compound, source, activation energy of diffusion [kJ/mol]
"Th (dilute, below 1970 K, for N)", lab-measured, 94
"Fe (bcc, for H)", lab-measured, 8.5
"Ni0.992Nb0.008 (for Ni, 1303 to 1503 K)", lab-measured, 255
"Co2SiO4 (Pnma, olivine, at unit SiO2 activity, for Co)", lab-measured, 406
"Zn (for Cd, in the basal plane, 498 to 689 K)", lab-measured, 85
"Ti0.9Fe0.1 (β, chemical interdiffusion, for Fe, 973 to 1573 K)", lab-measured, 193
"RbCl (for Cl, 870 to 970 K)", lab-measured, 193
"UO2 (for O, 433 to 623 K)", lab-measured, 110
"NaAlSi3O8 (albite, for Ar, 673 to 1123 K)", lab-measured, 138
"MgO (for Fe, 1323 to 1993 K)", lab-measured, 174
"Ag (for Ni, 1022 to 1223 K)", lab-measured, 229
"Al0.945Mg0.055 (polycrystal, for Al, 603 to 733 K)", lab-measured, 116
"Fe (Im-3m, ferrite (bcc), for Al)", lab-measured, 222
"Ag (for Co, 973 to 1214 K)", lab-measured, 204
"Fe80Co20 (polycrystal, for Co, 1233 to 1493 K)", lab-measured, 262
"Fe0.94Ti0.06 (polycrystal, for Fe, 1273 to 1673 K)", lab-measured, 210